Reported measurements

In the laboratory, Si (approximate value) shows a static permittivity of 12. In the laboratory, Ba4.08Sr1.92Sm8Ti18O54 (pseudo-tungsten-bronze, at microwave frequency) shows a static permittivity of 91.3.